Experimental results

According to lab measurements, Co (298 K) has a heat capacity of 6.1 cal/(mol K).

According to lab measurements, Mn2O3(H2O) (291 to 322 K) has a heat capacity of 31 cal/(mol K).

In the laboratory, MgSiO3 (clinoenstatite, 298 K) shows a heat capacity of 19 cal/(mol K).

According to lab measurements, (PbCl2)2NH4Cl (293 K) has a heat capacity of 53 cal/(mol K).

According to lab measurements, CaSO4 (anhydrite, insoluble, 298 K) has a heat capacity of 24 cal/(mol K).

According to lab measurements, Si3N4 (298 K) has a heat capacity of 24 cal/(mol K).

According to lab measurements, C (P63/mmc, graphite, 298 K) has a heat capacity of 2 cal/(mol K).

In the laboratory, BeSO4 (mean over range, 273 to 373 K) shows a heat capacity of 21 cal/(mol K).

In the laboratory, NH4Cl (solid, historical value, near room temperature) shows a heat capacity of 20 cal/(mol K).

In the laboratory, Lu (P63/mmc, hcp) shows a heat capacity of 6.5 cal/(mol K).